Laboratory data

In the laboratory, CrO3 (powder, 2p3/2, C 1s at 285 eV, for Cr) shows a core-level binding energy of 579.7 eV. In the laboratory, V (3s, for V) shows a core-level binding energy of 66 eV. According to lab measurements, MoS2 (2p3/2, referenced to Au 4f7/2 = 83.8 eV, for S) has a core-level binding energy of 161.7 eV. According to lab measurements, ZnCO3 (1s, for O) has a core-level binding energy of 531.8 eV. In the laboratory, SrF2 (powder, 1s, Ce,Eu-doped nanophosphor, for F) shows a core-level binding energy of 684.7 eV. According to lab measurements, TiB (Ti 2p line, for Ti) has a core-level binding energy of 454.5 eV. In the laboratory, Be (1s, K edge relative to Fermi level, from X-ray absorption not XPS, for Be) shows a core-level binding energy of 111.8 eV. In the laboratory, NiTe3O7 (2p3/2, approximate, referenced to C 1s = 284.6 eV, for Ni) shows a core-level binding energy of 855.5 eV. In the laboratory, U (6p3/2, for U) shows a core-level binding energy of 16.8 eV. According to lab measurements, Al6Si2O13 (mullite, 2p, referenced to C 1s at 285.0 eV, for Al) has a core-level binding energy of 75 eV. In the laboratory, Bi2O3 (4f5/2, not normalized to C 1s, for Bi) shows a core-level binding energy of 163.8 eV. According to lab measurements, As (3s, for As) has a core-level binding energy of 204 eV. In the laboratory, Ag0.33V2O5 (powder, 2p3/2, fitted component in mixture with V2O5, for V) shows a core-level binding energy of 516.2 eV. In the laboratory, Mg(OH)2 (O 1s, for O) shows a core-level binding energy of 531.8 eV. In the laboratory, As2O5 (3d5/2, for As) shows a core-level binding energy of 46.1 eV. In the laboratory, Na3PO4 (2p, for P) shows a core-level binding energy of 132.1 eV. In the laboratory, KBr (3d5/2, for Br) shows a core-level binding energy of 68.8 eV. According to lab measurements, Ag (4p, for Ag) has a core-level binding energy of 59 eV. According to lab measurements, Al2O3 (Al 2p, for Al) has a core-level binding energy of 74.1 eV. In the laboratory, SrTiO3 (Pm-3m, polycrystal, cubic perovskite, Ti 2p3/2, main fitted peak, before Ar+ etching, for Ti, 298 K) shows a core-level binding energy of 457.88 eV. In the laboratory, Li2CO3 (C 1s, for C) shows a core-level binding energy of 289.9 eV. According to lab measurements, Ag2Cu2O3 (film, 1s, sputtered at -60 V bias, for O) has a core-level binding energy of 529.5 eV. In the laboratory, WO2 (film, 4f5/2, in passive film on Ni superalloy, for W) shows a core-level binding energy of 36 eV. According to lab measurements, As2S3 (2p3/2, for As) has a core-level binding energy of 1325.6 eV.